Laboratory data

Measurements on Al2Si2O5(OH)4 (P-1, at 589 nm, kaolinite, middle principal value) yield a refractive index of 1.6. Measurements on ZnS (F-43m, at 589 nm, sphalerite, natural crystal, 0.15 wt% Fe) yield a refractive index of 2.4. Measurements on Y3Al5O12 (electronic long-wavelength limit, extrapolated from dispersion) yield a refractive index of 1.8. By experiment, one obtains for K2Ce(NO3)5(H2O)2 (at 546.1 nm, least principal value) a refractive index of 1.5. Measurements on GaSe (at 694 nm, in the basal plane, 293 K) yield a refractive index of 3. By experiment, one obtains for NaCa4Al3O9 (at 589 nm, middle principal value) a refractive index of 1.7. Measurements on CaCO3(H2O)6 (at 589 nm, least principal value) yield a refractive index of 1.5. By experiment, one obtains for SiO2 (amorphous, at 7936.5 nm, vitreous silica) a refractive index of 0.46. Measurements on KNO2 (R-3m, at 589 nm, along c) yield a refractive index of 1.4. By experiment, one obtains for Ge (near the band gap, on its long-wavelength side, 300 K) a refractive index of 4.1. By experiment, one obtains for CaAl2O4 (at 589 nm, monoclinic, middle principal value) a refractive index of 1.7. By experiment, one obtains for Mg(OH)2 (P-3m1, at 589 nm, brucite, mean over optical directions) a refractive index of 1.6. Measurements on Mg1.603Fe0.397SiO4 (Pnma, at 589 nm, olivine, natural crystal, Fe includes minor Mn, greatest principal value) yield a refractive index of 1.7. Measurements on SrF2 (at 1050 nm) yield a refractive index of 1.4. By experiment, one obtains for BaSO4 (Pnma, at 589.3 nm, baryte, birefringent) a refractive index of 1.6. Measurements on LiH2PO3 (at 1064 nm, middle principal value) yield a refractive index of 1.5. Measurements on Al7(BO3)(SiO4)3O3 (at 589 nm, dumortierite, natural red-brown gem, greatest principal value) yield a refractive index of 1.7. Measurements on Ca(BO2)2(H2O)6 (at 589 nm, tetragonal, along c) yield a refractive index of 1.5. Measurements on YVO4 (at 488 nm, along c) yield a refractive index of 2.3. Measurements on UO2SO4(H2O)3 (at 589 nm, greatest principal value) yield a refractive index of 1.6. By experiment, one obtains for Pb2(UO2)3O2(PO4)2(H2O)5 (P21/m, at 589 nm, dumontite, greatest principal value) a refractive index of 1.9. By experiment, one obtains for ZnS (at 630 nm, uniaxial polymorph, along c) a refractive index of 2.4. Measurements on NaCl (at 520 nm) yield a refractive index of 1.5. Measurements on MgO (extrapolated to infinite wavelength) yield a refractive index of 1.7. Measurements on SiC (F-43m, polycrystal, at 1152 nm, β, CVD) yield a refractive index of 2.6. Measurements on LiF (ceramic, at 3000 nm, hot-pressed) yield a refractive index of 1.4. Measurements on Pt(NH3)4Cl2(H2O) (at 589 nm, tetragonal, in the basal plane) yield a refractive index of 1.7. Measurements on ZnAl2O4 (at 589 nm, 298 K) yield a refractive index of 1.8. By experiment, one obtains for Rb4Ce(SO4)4(H2O)2 (at 589 nm, middle principal value) a refractive index of 1.6. Measurements on NaCu2(SO4)2(OH)(H2O) (at 589 nm, natrochalcite) yield a refractive index of 1.7. By experiment, one obtains for BaF2 (at 5300 nm) a refractive index of 1.4. Measurements on MgF2 (at 500 nm) yield a refractive index of 1.4.